NaAlSi2O6 (jadeite) | lab-measured | unit cell a = 9.5 Å, b = 8.61 Å, c = 5.24 Å
NbS1.6 (powder, hexagonal) | lab-measured | unit cell a = 3.338 Å, c = 17.827 Å